formula	density (measured) [kg/m³]
CoAl2O4 (Fd-3m, 291 K)	4370
Fe (800 K)	7680
HfN (Fm-3m, rock salt)	13840
NiSO4(H2O)7 (298 K)	1950
Np (α, 298 K)	20480
Ce (1000 K)	6760
ZnS (polycrystal, standard CVD)	4080
Ce	6889
Al (294.25 K)	2675
Lu (P63/mmc, hcp)	9800
Pt0.899Ir0.101 (annealed, composition converted from wt%, 273.15 K)	21566
MoSi2 (theoretical pore-free density)	6240
TiSi2 (orthorhombic)	4040
SiO2 (quartz, before irradiation)	2648
KClO4 (298 K)	2520
Sn (β-Sn, 288 K)	7298